Laboratory data

Task: give the experimental result for Dy2(WO4)3.
Answer: monoclinic angle β 109.47 °

Q: What monoclinic angle β has been measured for KMnF4(H2O) (powder, 100 K)?
A: 104.42 °.

Task: give the experimental result for La0.79Ca0.21MnO3 (polycrystal, pseudocubic monoclinic subcell, quenched from 1200 C, Mn valence 3.239).
Answer: monoclinic angle β 89.94 °

Q: What monoclinic angle β has been measured for PbTeF6 (powder, monoclinic)?
A: 102.36 °.

Q: What monoclinic angle β has been measured for RbSm(SO4)2(H2O)4 (powder)?
A: 96.32 °.

Task: give the experimental result for NaAlSi2O6 (polycrystal, jadeite, recovered from high pressure, in multiphase aggregate).
Answer: monoclinic angle β 107.52 °

Q: What monoclinic angle β has been measured for V2TiO5 (berdesinskiite)?
A: 111.46 °.

Task: give the experimental result for PbAl2O4.
Answer: monoclinic angle β 118.8 °

Task: give the experimental result for Al13Co4 (M-Al13Co4 (monoclinic)).
Answer: monoclinic angle β 107.84 °

Q: What monoclinic angle β has been measured for Cr3S4 (monoclinic)?
A: 91.5 °.

Q: What monoclinic angle β has been measured for CsBe2(BO3)F2?
A: 109.7 °.

Q: What monoclinic angle β has been measured for NiSi2Se4 (monoclinic)?
A: 91.84 °.

Task: give the experimental result for Na2Ca4Al10Si26O72(H2O)30 (stilbite).
Answer: monoclinic angle β 128.2 °

Task: give the experimental result for Al2Mg2Al(Si3AlO10)(OH)8 (sudoite).
Answer: monoclinic angle β 97.03 °

Task: give the experimental result for Pb3(PO4)2 (room-temperature monoclinic, 297 K).
Answer: monoclinic angle β 102.36 °

Task: give the experimental result for Ca2Be4(PO4)3(OH)3(H2O)5 (uralolite).
Answer: monoclinic angle β 101.64 °

Q: What monoclinic angle β has been measured for NbSe3?
A: 109.3 °.

Q: What monoclinic angle β has been measured for Pb5Bi6Se14 (monoclinic)?
A: 97.61 °.

Q: What monoclinic angle β has been measured for KPb2Br5 (monoclinic)?
A: 90 °.

Task: give the experimental result for CoAs2 (deformed marcasite, monoclinic, 299 K).
Answer: monoclinic angle β 90.45 °

Task: give the experimental result for DyNbO4 (M (monoclinic)).
Answer: monoclinic angle β 94.34 °

Q: What monoclinic angle β has been measured for Sm2O3 (monoclinic)?
A: 99.96 °.

Task: give the experimental result for K2PbCu4O2(SO4)4 (eleomelanite, monoclinic).
Answer: monoclinic angle β 104.41 °

Q: What monoclinic angle β has been measured for Rb(UO2)(HSeO3)(SeO3) (P21/n setting)?
A: 96.825 °.